Experimental results

compound	static permittivity (experimental)
ZrO2 (film, approximate)	25
K0.8Na0.2NbO3 (orthorhombic, [001]c-poled multidomain, free (constant stress), along [001])	313
PbTiO3 (ceramic, poled, along poling axis, constant stress (free))	170
Bi12SiO20 (sillenite, clamped)	42
Pb(Zn0.2933Nb0.5867Ti0.12)O3 (tetragonal perovskite, constant stress, poled along measurement direction, along [001])	900
Ba0.7Sr0.3TiO3 (ceramic, tetragonal, sol-gel nanocrystalline ceramic, 298 K)	1553
GaAs (semi-insulating, microwave)	12.9
CsH3(SeO3)2 (component 11, at 100 kHz, 273 K)	80